Values from experiment

When V2O3 (metallic state, above 550 K, Curie-Weiss fit with constant term, for V, along c) is measured, the effective paramagnetic moment is 2.659 μB.
Researchers measured Sc2FeRu5B2 (fit 500-700 K, for Fe) and found that its effective paramagnetic moment is 3.9 μB.
When PaCl4 (body-centred tetragonal, for Pa) is measured, the effective paramagnetic moment is 1.04 μB.
Researchers measured (NH4)2OsBr6 (for Os, 298 K) and found that its effective paramagnetic moment is 1.51 μB.
Researchers measured Tb3Ni7B2 (P63/mmc, for Tb) and found that its effective paramagnetic moment is 10 μB.
Researchers measured Cs2CoF6 (for Co, 90 K) and found that its effective paramagnetic moment is 2.46 μB.
Researchers measured La1.85Sr0.15Cu0.7Ni0.3O4 (Curie-Weiss fit with temperature-independent term, up to room temperature, for Ni) and found that its effective paramagnetic moment is 1.8 μB.
When DyAl2 (for Dy) is measured, the effective paramagnetic moment is 9.7 μB.
Researchers measured DyRu2Si2 (for Dy) and found that its effective paramagnetic moment is 11.4 μB.
Researchers measured FeCl2 (for Fe) and found that its effective paramagnetic moment is 5.37 μB.
Researchers measured PrIr4P9Ge3 (Im-3, filled skutterudite, for Pr) and found that its effective paramagnetic moment is 3.23 μB.
Researchers measured Cs2MoBr6 (for Mo, 298 K) and found that its effective paramagnetic moment is 2.08 μB.